Laboratory data

Pt (visible light) was studied experimentally, and its reflectance equals 69 %. PbS (Fm-3m, at 546 nm, galena, polished mineral surface, in air) was studied experimentally, and its reflectance equals 43 %. As measured, ZnS (F-43m, at 700 nm, sphalerite, natural mineral) is found to have a reflectance of 15.9 %. As measured, PbCl2 (at 63000 nm, residual-ray band) is found to have a reflectance of 43.2 %. Mg0.605Al0.395 (film, at 245 nm, δ, vaporized on glass, 298 K) was studied experimentally, and its reflectance equals 72 %. As measured, Cr (film, at 1000 nm, electrodeposited, 100 um thick) is found to have a reflectance of 63 %. As measured, Pd11Sb2As2 (at 540 nm, isomertieite, natural mineral grain) is found to have a reflectance of 54.8 %. As measured, PbCO3 (at 22000 nm, cerussite, along b) is found to have a reflectance of 8.06 %. NiSb (P63/mmc, at 640 nm, breithauptite, R2 of anisotropic section) was studied experimentally, and its reflectance equals 59.3 %. Cu2Sb (P4/nmm, at 700 nm, cuprostibite, R2 of anisotropic polished section, natural mineral) was studied experimentally, and its reflectance equals 57.6 %. As measured, CdTe (at 700 nm) is found to have a reflectance of 23 %. As measured, Pb5Sb4S11 (P21/c, at 640 nm, boulangerite, R1, polarised) is found to have a reflectance of 36.6 %. CaWO4 (I41/a, at 589 nm, scheelite, along c) was studied experimentally, and its reflectance equals 10.1 %. CuS (at 546 nm, covellite, in the basal plane) was studied experimentally, and its reflectance equals 7.2 %. As measured, Ag (at 700 nm, thick layer) is found to have a reflectance of 96 %. As measured, V7S8 (P3221, at 400 nm, eliopoulosite, natural mineral, e' ray (partial extraordinary, not exactly along c)) is found to have a reflectance of 33.1 %. As measured, Cu3AsSe3 (Fd-3m, at 420 nm, mgriite) is found to have a reflectance of 27.1 %. As measured, PbS (at 70000 nm, galena, natural crystal) is found to have a reflectance of 84 %. CaAl12O19 (at 589 nm, about 3 wt% Ti, Fe, Si, Mg oxide impurities, along c) was studied experimentally, and its reflectance equals 7.6 %. As measured, SiC (at 589 nm) is found to have a reflectance of 20.1 %. Al2SiO5 (at 10000 nm, kyanite) was studied experimentally, and its reflectance equals 45 %. As measured, Pd11As2Te2 (Fd-3m, at 546 nm, törnroosite, natural mineral, minor Sn, Sb, Pt) is found to have a reflectance of 51 %. As measured, Cu3AsS4 (I-42m, at 400 nm, tetragonal, R1 of anisotropic section) is found to have a reflectance of 26.5 %. Si (at 300 nm, polished) was studied experimentally, and its reflectance equals 63 %.